Table 6. Band gap of some solids
Material	$E_g$ (eV)
barium bismuth titanate (BaBi4Ti4O15)	3.3
SnBi2S4	0.54
cesium bismuth bromide (Cs3Bi2Br9)	2.54
Bi2InNbO7	2.7